composition	unit cell (measured)
BaMnVF7 (BaMnFeF7 type)	a = 5.544 Å, b = 11.017 Å, c = 9.181 Å
Ba5Al7Si11N25 (orthorhombic)	a = 9.592 Å, b = 21.399 Å, c = 5.889 Å
B3Rh7 (P63mc, Fe3Th7 type)	a = 7.47 Å, c = 4.78 Å
Al2Y3 (P42/mnm)	a = 8.239 Å, c = 7.648 Å
Co(NH3)6(SO4)I (K2PtCl6 type)	a = 10.71 Å
Cu4Sn (gamma-brass superlattice, 416 atoms per cubic cell)	a = 17.91 Å
Fe0.9Cu0.1NbO4 (polycrystal, monoclinic, nominal composition, 298 K)	a = 4.651 Å, b = 5.62 Å, c = 4.997 Å
Na13(H3O)2B6P11O42(OH)2Cl2(H2O) (cubic)	a = 20.479 Å
SnSO4	a = 7.115 Å, b = 8.799 Å, c = 5.319 Å
ScMn2 (P63/mmc, MgZn2 type (C14))	a = 5.033 Å, c = 8.278 Å
Co (hexagonal)	a = 2.5 Å, c = 4.1 Å
TlNO2 (Pm-3m, CsCl type)	a = 4.21 Å
Pb3Mn7O15 (P63/mcm, hexagonal)	a = 9.98 Å, c = 13.55 Å
Pb(Mg0.5W0.5)O3 (perovskite)	a = 4 Å
Fe2Al2(UO2)2(PO4)4(SO4)(OH)2(H2O)18 (coconinoite)	a = 12.5 Å, b = 12.97 Å, c = 23 Å
K2Au4CdS4 (orthorhombic)	a = 10.568 Å, b = 6.973 Å, c = 14.69 Å
TbOCl (P4/nmm, PbFCl type)	c = 6.645 Å
Ca(NH2BH3)2	a = 9.1 Å, b = 4.371 Å, c = 6.441 Å
IF6AuF6 (powder, cubic)	a = 9.573 Å
Ca11(SiO4)4O2S (I-4m2, jasmundite)	a = 10.461 Å, c = 8.813 Å
TaC (cubic)	a = 4.454 Å
NbS2 (2s)	a = 3.31 Å, c = 11.89 Å
Ir2Th (Fd-3m, C15)	a = 7.664 Å
H3BO3 (105 K)	a = 7.019 Å, b = 7.035 Å, c = 6.347 Å